Measured properties

In the laboratory, NaCl shows a cohesive energy of 3.19 eV per atom.
In the laboratory, Cd (P63/mmc, hcp, 0 K) shows a cohesive energy of 1.16 eV per atom.
In the laboratory, Ag shows a cohesive energy of 2.95 eV per atom.
According to lab measurements, Ag (sublimation enthalpy at 298 K, 298 K) has a cohesive energy of 2.9661 eV per atom.